Laboratory data

formula	elastic constant C46 (measured) [GPa]
KAl3Si3O10(OH)2 (muscovite, 298 K)	0.5
CaMgSi2O6 (diopside)	7
CaSO4(H2O)2 (gypsum, 298 K)	-1.1